Values from experiment

| compound | bond length [Å], measured |
|---|---|
| Dy2(Pt(CN)4)3(H2O)21 (Pbcn, intra-chain Pt-Pt stacking distance, for Pt-Pt) | 3.2 |
| Cu(NH3)4SeO4 (for Cu-N) | 2 |
| CoAs3 (Im-3, skutterudite, longer edge of anion ring, for As-As, 298 K) | 2.6 |
| FeSb2 (for Fe-Sb) | 2.6 |
| Rb2S (Fm-3m, fluorite structure, for Rb-S) | 3.3 |
| MgAlB14 (Imma, between icosahedra, for B-B) | 1.8 |
| NiF2 (P42/mnm, rutile, four equal bonds of MX6 octahedron, for Ni-F) | 2 |
| Sb2O3 (valentinite, for Sb-O) | 2 |